When NiBr2 (R-3m, C19) is measured, the unit cell is a = 3.73 Å, c = 18.34 Å.
Researchers measured MgF2 (tP6) and found that its unit cell is a = 4.62 Å.
Researchers measured ZnMg2Sb2 (P-3m1, D5_2 (La2O3 type)) and found that its unit cell is a = 4.428 Å, c = 7.185 Å.
Researchers measured BiNa (P4/mmm, L1_0 (AuCu type)) and found that its unit cell is a = 4.9 Å, c = 4.8 Å.
Researchers measured PdSe2 (PdS2 type, orthorhombic) and found that its unit cell is a = 5.741 Å, b = 5.866 Å, c = 7.691 Å.
Researchers measured Er(OH)3 (P63/m) and found that its unit cell is a = 6.243 Å, c = 3.527 Å.
When CsFeCrF6 (powder, cubic) is measured, the unit cell is a = 10.4 Å.
Researchers measured RbAlSiO4 (Icmm type) and found that its unit cell is b = 5.337 Å.